CdS (n-type, chemically prepared surface, with Pt, 300 K) was studied experimentally, and its Schottky barrier for electrons equals 1.2 eV.